Values from experiment

compound, source, density [g/cm³]
Sm, lab-measured, 7.55